composition	melting point (lab-measured) [K]
GeO2 (cI (high-temperature form))	1388
MnSe (cubic)	1780
Pr2O3	2569
Al4C3	2500
H2O (ice, oxygen-18 substituted)	273.46
Ho (hcp)	1757
F2 (solid, freezing temperature at 1 atm)	53.5
NbN	2573
CsOH	619
NaHSO4	456
N2 (solid)	63.18
ZrC0.79 (Fm-3m, B1 (NaCl))	3718